Laboratory data

[experimental] Ca3Fe2TiO8: Néel temperature = 305 K
[experimental] FeBO3 (R-3c, calcite, weak ferromagnetism from canting): Néel temperature = 348 K
[experimental] Cu3Y(SeO3)2O2Cl (Pmmn, francisite): Néel temperature = 35 K
[experimental] YbPd2Sn (Fm-3m, L2_1 (Heusler)): Néel temperature = 0.23 K
[experimental] CePd2In: Néel temperature = 1.2 K
[experimental] Dy (paramagnetic to helical): Néel temperature = 176 K
[experimental] MnCl2: Néel temperature = 1.9 K
[experimental] CuFeS2 (I-42d, chalcopyrite): Néel temperature = 853 K
[experimental] Tb (paramagnet to spiral): Néel temperature = 230 K
[experimental] ErFeO3 (ordering of Er moments only, not Fe): Néel temperature = 4.3 K
[experimental] NdFeAsO (Fe sublattice ordering, undoped parent): Néel temperature = 141 K
[experimental] CoNb3S6: Néel temperature = 25 K
[experimental] PuF3 (approximate, Pu-242 isotope): Néel temperature = 9 K
[experimental] NiBr2(NH3)6: Néel temperature = 0.61 K
[experimental] Pr1.92Ce0.08CuO4 (as-grown (unreduced), Cu moment ordering): Néel temperature = 170 K
[experimental] GdBaCo2O5.5 (ferromagnetic to antiferromagnetic transition on cooling, zero field): Néel temperature = 260 K